Values from experiment

ZnO (film, undoped, SILAR-grown) by measurement -> optical gap 3.21 eV
Si (amorphous, film, a-Si:H, hydrogenated, phosphine doped, inductive glow discharge, optical absorption, 298 K) by measurement -> optical gap 1.71 eV
WS2 (monolayer, from photoluminescence, excitonic, photoluminescence) by measurement -> optical gap 2.02 eV
Hg3S2Cl2 by measurement -> optical gap 3.2 eV
Ag2Ga2SiS6 (300 K) by measurement -> optical gap 2.35 eV
TiO2 (P42/mnm, rutile) by measurement -> optical gap 3.05 eV
Ba2LaBiO6 (powder, square-root (indirect-type) extrapolation, diffuse reflectance) by measurement -> optical gap 1.77 eV
Ga2Se3 (β, 300 K) by measurement -> optical gap 1.9 eV
Cs5P5Se12 (P-4, approximate, absorption edge) by measurement -> optical gap 2.17 eV
B (beta-rhombohedral, from steepest part of absorption edge, optical absorption, 298 K) by measurement -> optical gap 1.55 eV
NaBiO3 (indirect, diffuse reflectance) by measurement -> optical gap 2.45 eV
As2Se3 (photon energy where absorption coefficient is 100 cm-1, 298 K) by measurement -> optical gap 1.78 eV
Ga2O3 (β, E parallel to b, (100) plane, floating-zone grown, along b, 298 K) by measurement -> optical gap 4.79 eV
La2O3 by measurement -> optical gap 6.0 eV
Bi2S2.85Cl0.15 (polycrystal, orthorhombic, Cl-doped, 2.0 mL HCl in synthesis, Kubelka-Munk optical absorption) by measurement -> optical gap 1.29 eV
Cr2O3 (film, Ni-doped, pulsed laser deposited) by measurement -> optical gap 3.49 eV
CdO (film, SILAR film, annealed at 250 C, 6 nm crystallites) by measurement -> optical gap 2.44 eV
NiS2 (Pa-3, pyrite, charge-transfer gap, approximate, reflectivity, 298 K) by measurement -> optical gap 0.5 eV
ZnSe (film, 170 nm thick, sputtered at 80 W, ellipsometry) by measurement -> optical gap 2.59 eV
Si (1.7e+18 carriers per cm³, indirect, n-type, heavily As-doped, linear extrapolation of square root of absorption, optical absorption extrapolation, 298 K) by measurement -> optical gap 1.04 eV
BiOI (powder, hydrothermal powder, UV-Vis diffuse reflectance Tauc) by measurement -> optical gap 1.68 eV
PbSe (indirect transitions, extrapolated absorption edge, optical absorption, 300 K) by measurement -> optical gap 0.26 eV
Ge15Sb15Te70 (amorphous, film, indirect, 750 nm thick, mainly amorphous, Tauc plot) by measurement -> optical gap 0.73 eV
NiO (approximate, charge-transfer gap) by measurement -> optical gap 4.0 eV
SiC (6H, excitonic gap, wavelength modulated absorption) by measurement -> optical gap 3.02 eV
Cu4SnS4 (film, film 1 um thick, optical absorption) by measurement -> optical gap 1.21 eV
Lu2O3 (approximate, optical) by measurement -> optical gap 5.5 eV
BaF2 by measurement -> optical gap 9.1 eV
SiC (cubic, optical absorption, 300 K) by measurement -> optical gap 2.2 eV
ZnO (P63mc, film, wurtzite, sol-gel, solution 2, preheated 250 C, annealed 600 C, optical transmittance) by measurement -> optical gap 3.25 eV
LaCuOS (film, Sr-doped, 150 nm film) by measurement -> optical gap 3.1 eV
YBa2Cu3O6.2 (charge-transfer gap, insulating sample, infrared reflection, in the basal plane, 100 K) by measurement -> optical gap 1.75 eV